Measured properties

compound, source, bond length [Å]
"CaSi9Al3ON15 (α'-sialon, average, mixed Si/Al site, for (Si,Al)-N)", lab-measured, 1.8
"Na2CuF4 (P21/c, four short bonds of distorted octahedron, for Cu-F)", lab-measured, 1.9
"Ba (Im-3m, A2 (bcc), for Ba-Ba, 298 K)", lab-measured, 4.3
"(H3O)2SO4 (C2/c, S(1)-O(4), for S-O, 83 K)", lab-measured, 1.5
"YBa2Cu3O6.91 (Pmmm, orthorhombic, Ba-O(1), for Ba-O)", lab-measured, 2.7
"Fe2O3 (R-3c, hematite (α), for Fe-O, 298 K)", lab-measured, 1.9
"U (Im-3m, γ, bcc, for U-U, 1078 K)", lab-measured, 3.1
"Hg2Br2 (β, tetragonal, for Hg-Hg)", lab-measured, 2.5